formula, source, diffusion prefactor D0 [cm²/s]
ZnS (for Cu), measured, 0.0026
"Ge (for Au, 873 to 1173 K)", measured, 225
"In (face-centred tetragonal, for In, in the basal plane, 317 to 417 K)", measured, 3.7
"Si (neutral-vacancy component, for Ga)", measured, 0.37
"C (covalent carbon, for C)", measured, 5
"Zr (β, for Zr, 1200 to 1800 K)", measured, 0.0024
"Fe (Im-3m, α, non-magnetic (paramagnetic) α-iron, for V)", measured, 10
Si (for Al), measured, 4.73
Cu (for Al), measured, 0.045
"Zr (Im-3m, polycrystal, β, for V, 1166 to 1480 K)", measured, 8.9e-05
"TiO2 (for O, 983 to 1573 K)", measured, 0.002
"Fe (Fm-3m, γ (fcc), for Fe)", measured, 0.5
"Zr (polycrystal, β, first of two listed Arrhenius terms, for Mo, 1173 to 1908 K)", measured, 1.99e-06
"KCl (for Cl, 803 to 1023 K)", measured, 10
"Cu (for Ru, 1221 to 1335 K)", measured, 8.5
"Mg2SiO4 (forsterite, for O)", measured, 0.0106